[measured] HgBa2Ca5Cu6O15 (tetragonal, maximum reported Tc): superconducting temperature = 107 K
[measured] Nb3Ge (Pm-3n, A15, midpoint, neutron irradiated to 3.4e19 n/cm2, disordered): superconducting temperature = 4.2 K
[measured] TlY0.65Ca0.35Sr2Cu2O7 (maximum over Ca content, Pb-free series): superconducting temperature = 85 K
[measured] MoN0.45 (film, cubic, onset, on fused silica, grown at 120 mTorr): superconducting temperature = 4.8 K
[measured] La1.6Sr0.4Ca0.8Y0.2Cu2O6 (I4/mmm, ceramic, 326 structure, tetragonal, onset, nominal composition, O2-HIP annealed): superconducting temperature = 47 K
[measured] Pb0.5Sb0.25Au0.25 (amorphous, liquid-quenched metallic glass): superconducting temperature = 5 K
[measured] Ca3Ge13Rh4 (Pr3Rh2Sn13 type, cP40): superconducting temperature = 2.1 K
[measured] Zn (P63/mmc, hcp): superconducting temperature = 0.91 K
[measured] RbOs2O6 (Fd-3m, β-pyrochlore, approximate): superconducting temperature = 6.3 K
[measured] Nb3Sn (film, tin-vapour-diffused film on sapphire, sample MP1): superconducting temperature = 18 K
[measured] K2RbC60 (fcc): superconducting temperature = 23 K
[measured] YBa2Cu3O7 (film, 300 nm film on LaAlO3(100), transition width 1 K): superconducting temperature = 91.8 K